compound	density (measured) [g/cm³]
BaI2 (orthorhombic, 298 K)	5.15
Ca(H2PO4)2(H2O) (triclinic, relative density, 291 K)	2.22
MgO	3.581
C (P63mc, graphite)	2.23